According to lab measurements, PbSO4 (4f7/2, for Pb) has a core-level binding energy of 140 eV.
In the laboratory, CuCo2S4 (carrollite, 2p3/2, untreated surface, for S) shows a core-level binding energy of 161.4 eV.
In the laboratory, Ge (3d, substrate peak under HfO2 or HfO2/La2O3 film, C 1s at 284.6 eV, approximate, for Ge) shows a core-level binding energy of 28.6 eV.
In the laboratory, TiC (2p3/2, for Ti) shows a core-level binding energy of 455 eV.
According to lab measurements, SrO (3d5/2, for Sr) has a core-level binding energy of 135 eV.
In the laboratory, UO2 (O 1s, for O) shows a core-level binding energy of 530.7 eV.
According to lab measurements, Yb2O3 (5s, for Yb) has a core-level binding energy of 53 eV.
According to lab measurements, CaF2 (1s, for F) has a core-level binding energy of 684.8 eV.
According to lab measurements, MoS2 (film, 3d5/2, sputtered coating with surface oxidation, for Mo) has a core-level binding energy of 229 eV.
According to lab measurements, Tl2OsBr6 (4f7/2, for Os) has a core-level binding energy of 52.9 eV.
According to lab measurements, (NH4)4Zn(OH)6Mo6O18(H2O)4 (3d5/2, C 1s = 285 eV, sample at least partially dehydrated, for Mo) has a core-level binding energy of 233.1 eV.
According to lab measurements, BN (1s, relative to Fermi level, for B) has a core-level binding energy of 190.2 eV.
According to lab measurements, Er (4d, for Er) has a core-level binding energy of 167.3 eV.
In the laboratory, Mo (3p3/2, for Mo) shows a core-level binding energy of 393 eV.
According to lab measurements, NiO (powder, cubic, O 1s, lowest-energy fitted component, assigned to lattice O2-, for O) has a core-level binding energy of 528.7 eV.
In the laboratory, Ge (3s, relative to valence band top, for Ge) shows a core-level binding energy of 180.1 eV.